K0.95Li0.05Ta0.34Nb0.66O3 (heating run) by measurement -> ferroelectric Curie temperature 478 K
Zn0.9Li0.02Mg0.08O (ceramic) by measurement -> ferroelectric Curie temperature 260 K
BaTiO3 (film, 2.4 nm thick, -2.2% strained on SrTiO3 substrate) by measurement -> ferroelectric Curie temperature 370 K
KTa0.98Nb0.02O3 (approximate value) by measurement -> ferroelectric Curie temperature 28 K
BaTiO3 (transition or Curie-Weiss temperature, source does not distinguish) by measurement -> ferroelectric Curie temperature 393 K
Bi2NiMnO6 (double perovskite, bulk, high-pressure phase) by measurement -> ferroelectric Curie temperature 485 K
PbTiO3 (cubic to tetragonal) by measurement -> ferroelectric Curie temperature 763 K
LiNbO3 (trigonal) by measurement -> ferroelectric Curie temperature 1468 K